As measured, Pt (cubic, 298 K) is found to have a density of 21.457 g/cm³.